Reported measurements

GdAg (amorphous, asperomagnetic ordering) by measurement -> Curie temperature 122 K